## NdCo12B6 (R-3m, for Co)
Measured results
effective paramagnetic moment: 1.52 μB

## YBa2Cu3O6.1 (polycrystal, tetragonal, fit includes temperature-independent susceptibility, for Cu)
Measured results
effective paramagnetic moment: 0.62 μB

## Rh2MnGa (B2, per formula unit, one Mn, for Mn)
Measured results
effective paramagnetic moment: 4.23 μB

## Y2Ni17 (for Ni)
Measured results
effective paramagnetic moment: 1.41 μB

## SnCo2O4 (Fd-3m, polycrystal, inverse spinel, for Co)
Measured results
effective paramagnetic moment: 5 μB

## ErFeSi3 (for Er)
Measured results
effective paramagnetic moment: 8.09 μB

## CrF2 (P21/c, for Cr)
Measured results
effective paramagnetic moment: 4.3 μB

## CaMn2O4 (Pbcm, orthorhombic, for Mn)
Measured results
effective paramagnetic moment: 4.72 μB

## Mn3Zn0.93N (fit above 185 K, 10 kOe field, for Mn)
Measured results
effective paramagnetic moment: 2.69 μB

## ThCo2Ge2 (I4/mmm, ThCr2Si2 type, for Co)
Measured results
effective paramagnetic moment: 1.37 μB

## Ho3Rh2 (polycrystal, Y3Rh2 type, for Ho)
Measured results
effective paramagnetic moment: 10.63 μB

## K2RhF6 (for Rh, 295 K)
Measured results
effective paramagnetic moment: 1.95 μB